C (film, diamond, donor, substitutional, for P) by measurement -> defect level below the conduction band 630 meV
Ge (donor, low temperature, for Sb) by measurement -> defect level below the conduction band 9.6 meV
Ge (donor, ground state (lowest 1S level), for Sb) by measurement -> defect level below the conduction band 10.32 meV
Si (donor, ground state, for As) by measurement -> defect level below the conduction band 53.73 meV